Laboratory data

When Al (approximate typical value, 298 K) is measured, the longitudinal speed of sound is 6400 m/s.
Researchers measured Pr (hexagonal, 293 K) and found that its longitudinal speed of sound is 2660 m/s.
When LiNa5Mo9O30 (lowest of measured directions) is measured, the longitudinal speed of sound is 4100 m/s.
When BaSnO3 (Pm-3m, cubic perovskite) is measured, the longitudinal speed of sound is 6150 m/s.
Researchers measured SiC (ceramic, direct sintered, density 3.147 g/cm3) and found that its longitudinal speed of sound is 12021 m/s.
When Sm0.91Y0.09S (Fm-3m, polycrystal, NaCl type) is measured, the longitudinal speed of sound is 4090 m/s.
When UPt3 (hexagonal, along b) is measured, the longitudinal speed of sound is 3993 m/s.
When BaAg2SnSe4 is measured, the longitudinal speed of sound is 2736 m/s.
Researchers measured KAlSi3O8 (orthoclase, isotropic average, natural mineral) and found that its longitudinal speed of sound is 5690 m/s.
Researchers measured C (Fd-3m, diamond, along [100]) and found that its longitudinal speed of sound is 17520 m/s.
When Cs (bcc, 298 K) is measured, the longitudinal speed of sound is 1080 m/s.
Researchers measured TiS2 (along c) and found that its longitudinal speed of sound is 4383 m/s.
When Cr (Im-3m, A2 (bcc), 323 K) is measured, the longitudinal speed of sound is 6850 m/s.
Researchers measured SiO2 (crystalline silica) and found that its longitudinal speed of sound is 5720 m/s.
When Zn4Si2O7(OH)2(H2O) (hemimorphite, near a-b plane; along = direction cosines, along [-0.303,0.953,-0.025], 298 K) is measured, the longitudinal speed of sound is 6364 m/s.
Researchers measured SiO2 (α-quartz, along c) and found that its longitudinal speed of sound is 6363 m/s.
Researchers measured In (from elastic constants and density, along [001]) and found that its longitudinal speed of sound is 2490 m/s.
When Fe3O4 (Fd-3m, magnetite, average velocity for the mineral) is measured, the longitudinal speed of sound is 7400 m/s.
When LiTaO3 (along a) is measured, the longitudinal speed of sound is 5550 m/s.
Researchers measured Zn4Si2O7(OH)2(H2O) (hemimorphite, near a-c plane; along = direction cosines, along [-0.995,0.027,0.092], 298 K) and found that its longitudinal speed of sound is 5027 m/s.
When CdSe (hexagonal, class 6mm, piezoelectrically stiffened, along c) is measured, the longitudinal speed of sound is 3860 m/s.
Researchers measured V (polycrystal, bcc) and found that its longitudinal speed of sound is 6015 m/s.
Researchers measured Fe3O4 (Fd-3m, magnetite, inverse spinel, along [100]) and found that its longitudinal speed of sound is 7081 m/s.
When Al (polycrystal, isotropic, unbounded solid, 293 K) is measured, the longitudinal speed of sound is 6420 m/s.
Researchers measured LiNa5Mo9O30 (dielectric axis Y, along c) and found that its longitudinal speed of sound is 4780 m/s.
When Al (298 K) is measured, the longitudinal speed of sound is 6200 m/s.
Researchers measured AlN and found that its longitudinal speed of sound is 11350 m/s.
When Si (average value) is measured, the longitudinal speed of sound is 9050 m/s.
Researchers measured C (Fd-3m, diamond, approximate) and found that its longitudinal speed of sound is 18000 m/s.
Researchers measured LiAlSi2O6 (spodumene, isotropic Voigt-Reuss-Hill average from single-crystal elastic constants) and found that its longitudinal speed of sound is 8410 m/s.
Researchers measured Be (typical value) and found that its longitudinal speed of sound is 12900 m/s.
When Te is measured, the longitudinal speed of sound is 2610 m/s.